Task: give the experimental result for Nd2(WO4)3.
Answer: unit cell a = 7.751 Å, b = 11.633 Å, c = 11.512 Å

Task: give the experimental result for TiO2 (I41/amd, powder, anatase, doped with 0.5% V).
Answer: unit cell a = 3.792 Å, c = 9.526 Å

Task: give the experimental result for Li2Cs2B2P4O15 (triclinic).
Answer: unit cell a = 7.092 Å, b = 7.788 Å, c = 13.974 Å

Task: give the experimental result for Na3C60 (powder, fcc).
Answer: unit cell a = 14.183 Å

Task: give the experimental result for ZrB (face-centred cubic).
Answer: unit cell a = 4.65 Å

Task: give the experimental result for Ba0.5La0.5Mn0.5Ti0.5O3 (cubic perovskite).
Answer: unit cell a = 3.96 Å

Task: give the experimental result for Au3Cu2PbTe2 (bilibinskite, cubic).
Answer: unit cell a = 4.1 Å

Q: What unit cell has been measured for MgSO4(H2O)4 (starkeyite)?
A: a = 5.92 Å, b = 13.6 Å, c = 7.91 Å.

Q: What unit cell has been measured for Na3Mn(PO4)(CO3) (sidorenkite)?
A: a = 8.997 Å, b = 6.741 Å, c = 5.163 Å.

Q: What unit cell has been measured for PuC0.94 (Fm-3m, NaCl type, in equilibrium with Pu2C3)?
A: a = 4.973 Å.

Task: give the experimental result for Sr2Cu4O6 (film, two-leg spin ladder, epitaxial on SrTiO3, four-plane c-axis cell).
Answer: unit cell a = 3.95 Å, b = 11.57 Å, c = 13.43 Å

Q: What unit cell has been measured for Na6Al6Si30O72(H2O)24 (clinoptilolite)?
A: a = 7.41 Å, b = 17.89 Å, c = 15.85 Å.

Task: give the experimental result for GaAsO4 (orthorhombic, high-pressure form, synthesised at 4-7 GPa).
Answer: unit cell a = 5.532 Å, b = 8.284 Å, c = 6.025 Å

Task: give the experimental result for Pm2O3 (Ia-3, cubic C-type (bixbyite)).
Answer: unit cell a = 10.99 Å

Task: give the experimental result for ZnTlPO4 (NH4LiSO4-type framework).
Answer: unit cell a = 8.828 Å, b = 5.462 Å, c = 8.729 Å

Task: give the experimental result for AgCl.
Answer: unit cell a = 5.54 Å